Experimental results

Experiment gives GeMg2 (Fm-3m, fluorite or antifluorite) a unit cell of a = 6.39 Å.
Experiment gives Nb0.3Hf0.7 (cubic, annealed at 1000 C and quenched) a unit cell of a = 3.44 Å.
Experiments find that GeO2 (P41212, α-cristobalite type) has a unit cell of a = 4.99 Å, c = 7.06 Å.
Experiment gives GaN (P63mc, wurtzite, 300 K) a unit cell of a = 3.17 Å, c = 5.16 Å.
Experiment gives Ag2HgSI2 (cubic) a unit cell of a = 4.95 Å.
Experiments find that CaNb2O6 (orthorhombic) has a unit cell of a = 14.93 Å, b = 5.75 Å, c = 5.2 Å.
Experiments find that Mn0.88Ni0.12S (Fm-3m, α, quenched from 1150 C) has a unit cell of a = 5.2 Å.
Experiment gives Tl (P63/mmc, alpha, hcp, 293 K) a unit cell of a = 3.46 Å, c = 5.53 Å.
Experiments find that Fe (Im-3m, α (bcc), 99.46% iron, 1003 K) has a unit cell of a = 2.9 Å.
Experiment gives ThOs4B4 (P42/n, NdCo4B4 type) a unit cell of a = 7.58 Å, c = 4 Å.
Experiment gives HgNH2Br (cubic) a unit cell of a = 4.34 Å.
Experiment gives Ho(OH)2Cl (1s monoclinic) a unit cell of b = 3.62 Å.
Experiments find that Pd2Ga (Ni2Si type) has a unit cell of a = 7.81 Å, b = 5.49 Å, c = 4.06 Å.
Experiments find that KTiOAsO4 has a unit cell of b = 6.57 Å.
Experiments find that Te (hexagonal, 300 K) has a unit cell of a = 4.45 Å, c = 5.92 Å.
Experiment gives CsGa(PO3)4 (cubic) a unit cell of a = 14.37 Å.